Experimental results

By experiment, one obtains for SN (film, ε, epitaxial on KBr) a unit cell of a = 3.92 Å, c = 5.81 Å. By experiment, one obtains for CdCoF5 (CaCrF5 type) a unit cell of a = 8.78 Å, b = 6.41 Å, c = 7.5 Å. Measurements on Al2O3 (θ, contains trace water) yield a unit cell of a = 11.24 Å, c = 11.74 Å. By experiment, one obtains for K2PdP2 (K2PdAs2 type) a unit cell of a = 6.36 Å, b = 13.9 Å, c = 5.9 Å. Measurements on TiN (Fm-3m, NaCl type) yield a unit cell of a = 4.24 Å. By experiment, one obtains for Mg3As2 (Mn2O3 type) a unit cell of a = 12.33 Å. By experiment, one obtains for FeTe2 (frohbergite) a unit cell of a = 5.28 Å, b = 6.26 Å, c = 3.85 Å. Measurements on YbSi yield a unit cell of a = 4.19 Å, c = 3.77 Å.